DyFe5Al7 (I4/mmm, ThMn12 type) | measured | Curie-Weiss temperature 177 K
Pr2(SO4)3 (Curie-Weiss fit above liquid nitrogen temperature, to 374 K) | measured | Curie-Weiss temperature -45 K
CeHg (Pm-3m, CsCl type) | measured | Curie-Weiss temperature -32 K
SmMn4Al8 (I4/mmm, ThMn12 type) | measured | Curie-Weiss temperature -18 K
DyRhSn (Fe2P type) | measured | Curie-Weiss temperature -12 K
MnAl2O4 (Fd-3m, spinel) | measured | Curie-Weiss temperature -158 K
Pd (fitted above 1000 K) | measured | Curie-Weiss temperature -578 K
TbIr2Si2 (I) | measured | Curie-Weiss temperature 42 K
Ge0.9975Mn0.0025Te (polycrystal, 1.1e+21 carriers per cm³, rhombohedrally distorted NaCl) | measured | Curie-Weiss temperature 0.5 K
PrRu4As12 (Im-3, filled skutterudite) | measured | Curie-Weiss temperature -11 K
PrN (Fm-3m, ceramic, B1, sintered powder) | measured | Curie-Weiss temperature 0 K
GaTa4Se8 (F-43m, polycrystal, Curie-Weiss fit 70-300 K, at 1 T) | measured | Curie-Weiss temperature -86.2 K